Values from experiment

Task: give the experimental result for Ni (at 600 nm, mainly polished surfaces, 298 K).
Answer: reflectance 65 %

Q: What reflectance has been measured for Cu (film, at 10000 nm, freshly evaporated)?
A: 98.8 %.

Q: What reflectance has been measured for CoAsS (Pca21, at 400 nm, cobaltite)?
A: 48.2 %.

Task: give the experimental result for CoAsS (cobaltite, white light (3050 K source), relative to pyrite 54.5%, 298 K).
Answer: reflectance 52.7 %

Task: give the experimental result for Ni (at 12398 nm).
Answer: reflectance 98.3 %

Task: give the experimental result for CoAsS (at 589 nm, cobaltite).
Answer: reflectance 51.9 %

Task: give the experimental result for Bi2Te3 (R-3m, at 640 nm, tellurobismuthite, R2 of bireflectance pair, polished section).
Answer: reflectance 64.8 %

Task: give the experimental result for Au (at 550 nm, fcc).
Answer: reflectance 81.6 %

Q: What reflectance has been measured for AgFe2S3 (at 546 nm, sternbergite, R2, maximum polarisation direction, in air)?
A: 36.6 %.

Task: give the experimental result for Ag4SeS (at 400 nm, aguilarite, natural mineral).
Answer: reflectance 33.3 %

Task: give the experimental result for W (at 550 nm).
Answer: reflectance 51 %

Task: give the experimental result for Au (at 420 nm, native gold).
Answer: reflectance 34.4 %

Q: What reflectance has been measured for Ta (at 500 nm)?
A: 38 %.

Q: What reflectance has been measured for Ni (at 2250 nm)?
A: 85 %.

Q: What reflectance has been measured for MgFe2O4 (magnesioferrite, rounded value)?
A: 17.5 %.

Task: give the experimental result for CaF2 (at 63000 nm, fluorite, residual-ray band).
Answer: reflectance 25.2 %

Q: What reflectance has been measured for V (film, at 644 nm, 298 K)?
A: 49 %.

Q: What reflectance has been measured for Ag3AsS3 (R3c, at 546 nm, proustite, R1, lower of two polarised reflectances, in air)?
A: 24.2 %.

Task: give the experimental result for PbTe (Fm-3m, at 465 nm, altaite, polished section).
Answer: reflectance 74 %

Task: give the experimental result for SnO2 (P42/mnm, at 600 nm, cassiterite, maximum).
Answer: reflectance 12 %

Task: give the experimental result for Rh (film, at 600 nm).
Answer: reflectance 79.1 %

Task: give the experimental result for AgAsS2 (C2/c, at 700 nm, smithite, R1, lower polarised reflectance).
Answer: reflectance 30.1 %

Q: What reflectance has been measured for InP (at 619.9 nm, 300 K)?
A: 31.7 %.

Task: give the experimental result for Ag (film, at 1500 nm, freshly evaporated mirror coating).
Answer: reflectance 99.4 %

Q: What reflectance has been measured for NiAsS (at 370 nm, gersdorffite, natural mineral, mean of measurements, in air)?
A: 44.9 %.

Q: What reflectance has been measured for AgSbS2 (Cc, at 580 nm, miargyrite, R2, higher of two polarisations)?
A: 38.7 %.

Task: give the experimental result for MoO2 (film, at 10000 nm, CVD from dioxydichloride).
Answer: reflectance 84 %

Task: give the experimental result for Au (film, at 400 nm, fresh vacuum-deposited surface).
Answer: reflectance 38.7 %

Task: give the experimental result for PtS (at 460 nm, cooperite).
Answer: reflectance 40.5 %

Task: give the experimental result for NiSbS (at 589 nm, ullmannite, natural mineral, in air).
Answer: reflectance 45.7 %

Q: What reflectance has been measured for Ag3SbS3 (at 589 nm, pyrargyrite, in the basal plane)?
A: 28.4 %.

Task: give the experimental result for FeAs2 (at 1000 nm, löllingite, in air, unpolarised, mean over grains, natural mineral).
Answer: reflectance 50.1 %